YCo5 (uniaxial Ku1, 0 K) | lab-measured | magnetic anisotropy constant 6.5 MJ/m³